{"formula": "Sn0.5Eu0.5Mo6S8 (Eu2+ site, extrapolated to magnetic saturation from 15 and 60 kG applied fields, negative sign, for Eu, 4.2 K)", "source": "lab-measured", "hyperfine field [kOe]": 285}
{"formula": "Fe0.957Ni0.043 (kamacite, phase in Bilibino meteorite, for Fe, 295 K)", "source": "lab-measured", "hyperfine field [kOe]": 328}
{"formula": "Fe78Si9B13 (amorphous, as-quenched, average field, for Fe, 298 K)", "source": "lab-measured", "hyperfine field [kOe]": 259}
{"formula": "Rh2MnSn (Fm-3m, L2_1 Heusler, dilute Cd impurity at Sn site, for Cd, 293 K)", "source": "lab-measured", "hyperfine field [kOe]": 113}